In the laboratory, W shows an elastic constant C11 of 522 GPa.

According to lab measurements, InSb (F-43m, zincblende, adiabatic, 298 K) has an elastic constant C11 of 67 GPa.

In the laboratory, RbI (300 K) shows an elastic constant C11 of 25.73 GPa.

According to lab measurements, BN (cubic (c-BN)) has an elastic constant C11 of 820 GPa.

In the laboratory, SiO2 (quartz, 298 K) shows an elastic constant C11 of 86.74 GPa.

In the laboratory, LiF shows an elastic constant C11 of 118 GPa.

In the laboratory, CrMnFeCoNi (fcc, 300 K) shows an elastic constant C11 of 196 GPa.

In the laboratory, LiF (298 K) shows an elastic constant C11 of 119 GPa.